{"formula": "AlSb (with GaSb, GaSb's edge is higher, 300 K)", "source": "lab-measured", "size of the valence band offset [eV]": 0.4}
{"formula": "Ge (n-Ge on p-Si heterojunction, with Si, 298 K)", "source": "lab-measured", "size of the valence band offset [eV]": 0.22}
{"formula": "Ge ((110) face, Ge grown on ZnSe at 300 C, with ZnSe)", "source": "lab-measured", "size of the valence band offset [eV]": 1.52}
{"formula": "Ge ((001) face, with GaAs, Ge's edge is higher)", "source": "lab-measured", "size of the valence band offset [eV]": 0.51}
{"formula": "InAs (with AlSb)", "source": "lab-measured", "size of the valence band offset [eV]": 0.13}
{"formula": "GaSb (indirect, from band alignment to oxide insulators, with GaAs, GaSb's edge is higher)", "source": "lab-measured", "size of the valence band offset [eV]": 0.4}
{"formula": "Si (amorphous, film, hole barrier from silicon into the oxide, with SiO2, Si's edge is higher)", "source": "lab-measured", "size of the valence band offset [eV]": 4.9}
{"formula": "Si3N4 (film, MBE film, with GaN, Si3N4's edge is higher)", "source": "lab-measured", "size of the valence band offset [eV]": 0.6}
{"formula": "InAs (7% lattice mismatch, with GaAs, InAs's edge is higher)", "source": "lab-measured", "size of the valence band offset [eV]": 0.17}
{"formula": "CdTe ((111) face, alpha-Sn on CdTe(111), with Sn)", "source": "lab-measured", "size of the valence band offset [eV]": 1.1}
{"formula": "ZnTe (with Ge, Ge's edge is higher)", "source": "lab-measured", "size of the valence band offset [eV]": 0.98}
{"formula": "ZnSe ((110) face, ZnSe grown on Ge near room temperature, with Ge)", "source": "lab-measured", "size of the valence band offset [eV]": 1.29}
{"formula": "AlAs (with Ge)", "source": "lab-measured", "size of the valence band offset [eV]": 0.95}
{"formula": "GaAs ((100) face, Ga-rich initial GaAs surface, sputter-annealed, with Ge)", "source": "lab-measured", "size of the valence band offset [eV]": 0.55}
{"formula": "GaAs (film, p-p heterojunction, with Ga0.51In0.49P)", "source": "lab-measured", "size of the valence band offset [eV]": 0.238}
{"formula": "Ga2O3 (electron-beam evaporated Ga2O3, with GaN, GaN's edge is higher)", "source": "lab-measured", "size of the valence band offset [eV]": 1}
{"formula": "CuIn0.7Ga0.3Se2 (film, decapped polycrystalline film with Cu-poor 1-3-5 surface composition, with CdS, CuIn0.7Ga0.3Se2's edge is higher)", "source": "lab-measured", "size of the valence band offset [eV]": 0.88}
{"formula": "Si ((111) face, hydrogen-passivated Si surface, with Bi2Se3)", "source": "lab-measured", "size of the valence band offset [eV]": 0.19}
{"formula": "Ga0.5In0.5P (lattice-matched, with GaAs, GaAs's edge is higher)", "source": "lab-measured", "size of the valence band offset [eV]": 0.3}
{"formula": "CuInSe2 (with CuInS2)", "source": "lab-measured", "size of the valence band offset [eV]": 0.87}
{"formula": "Ge ((001) face, pseudomorphic, Ge strained to cubic Si, with Si, Ge's edge is higher)", "source": "lab-measured", "size of the valence band offset [eV]": 0.81}
{"formula": "InN (film, wurtzite, InN grown on AlN, strained, with AlN)", "source": "lab-measured", "size of the valence band offset [eV]": 1.71}
{"formula": "GaAs ((111) face, ZnO on GaAs(111), type II, with ZnO)", "source": "lab-measured", "size of the valence band offset [eV]": 2.39}
{"formula": "InAs ((100) face, InAs grown on GaAs at 460 C, with GaAs)", "source": "lab-measured", "size of the valence band offset [eV]": 0.17}
{"formula": "Al2O3 (film, ALD film, with GaN, GaN's edge is higher)", "source": "lab-measured", "size of the valence band offset [eV]": 0.1}
{"formula": "InAs ((100) face, derived from measured 0.150 eV band overlap, with GaSb, GaSb's edge is higher)", "source": "lab-measured", "size of the valence band offset [eV]": 0.51}
{"formula": "Ga0.47In0.53As (with Al0.48In0.52As)", "source": "lab-measured", "size of the valence band offset [eV]": 0.13}
{"formula": "In0.54Al0.46As (type II alignment, with InP)", "source": "lab-measured", "size of the valence band offset [eV]": 0.27}
{"formula": "LaAlO3 (film, with Si)", "source": "lab-measured", "size of the valence band offset [eV]": 3.2}
{"formula": "GaAs ((001) face, Ga-terminated interface, with Ge)", "source": "lab-measured", "size of the valence band offset [eV]": 0.55}
{"formula": "Si (strained alloy on Si(001), with Si0.7Ge0.3)", "source": "lab-measured", "size of the valence band offset [eV]": 0.27}
{"formula": "GaP ((110) face, amorphous or crystalline Si on GaP(110), with Si, Si's edge is higher)", "source": "lab-measured", "size of the valence band offset [eV]": 0.8}